Values from experiment

As measured, Si (p-type, Au-doped, 194 K) is found to have a thermal conductivity of 250 W/(m K). As measured, Ru (along c, 600 K) is found to have a thermal conductivity of 129 W/(m K). As measured, H2O (ice, 227.65 K) is found to have a thermal conductivity of 2.72 W/(m K). As measured, CrB2 (2300 K) is found to have a thermal conductivity of 55.02 W/(m K). C (graphene, 4 layers thick, in the basal plane) was studied experimentally, and its thermal conductivity equals 1300 W/(m K). As measured, Cu2GeS3 (with excess Ge, 300 K) is found to have a thermal conductivity of 1.2 W/(m K). KMg3(AlSi3O10)(OH)2 (phlogopite, typical value, natural mica, along normal to layers, 373.2 K) was studied experimentally, and its thermal conductivity equals 0.5 W/(m K). Ag (99.90% pure, 293 K) was studied experimentally, and its thermal conductivity equals 411 W/(m K). As measured, La(Fe0.90Si0.10)13H1.1 (298 K) is found to have a thermal conductivity of 8.7 W/(m K). Tl2GeTe5 (lattice part, approximate) was studied experimentally, and its thermal conductivity equals 0.5 W/(m K). Zr (polycrystal, 173.2 K) was studied experimentally, and its thermal conductivity equals 26 W/(m K). As measured, Bi2Te2.7Se0.3 (polycrystal, n-type, Bridgman-annealed fibre core, (001) oriented, 300 K) is found to have a thermal conductivity of 1.01 W/(m K). Ni (273 K) was studied experimentally, and its thermal conductivity equals 93.5 W/(m K). Ni0.78Cr0.22 (nominal binary alloy, composition converted from weight %, 673 K) was studied experimentally, and its thermal conductivity equals 18.9 W/(m K). Y (rod specimen, longitudinal, 811 K) was studied experimentally, and its thermal conductivity equals 19.5 W/(m K). BeO (ceramic, 99.5% BeO, about 92% dense) was studied experimentally, and its thermal conductivity equals 208 W/(m K).